Experimental results

Ni (for Ge, 939 to 1675 K) was studied experimentally, and its activation energy of diffusion equals 264 kJ/mol.